{"formula": "BaPt(CN)4(H2O)4 (C2/c)", "source": "experimental", "density [g/cm³]": 3.09}
{"formula": "Fe2O3 (native mineral)", "source": "experimental", "density [g/cm³]": 5.3}
{"formula": "CuO (C2/c, tenorite, 299 K)", "source": "experimental", "density [g/cm³]": 6.508}
{"formula": "Ca2Fe3O2(AsO4)3(H2O)2 (kolfanite)", "source": "experimental", "density [g/cm³]": 3.76}
{"formula": "ZrB2 (P6/mmm, AlB2 type)", "source": "experimental", "density [g/cm³]": 6.102}
{"formula": "NiO (Fm-3m, NaCl type)", "source": "experimental", "density [g/cm³]": 6.8}
{"formula": "NaMg2CrSi3O10 (P-1, krinovite, directly measured, natural meteorite mineral)", "source": "experimental", "density [g/cm³]": 3.38}
{"formula": "Ti2O3", "source": "experimental", "density [g/cm³]": 4.49}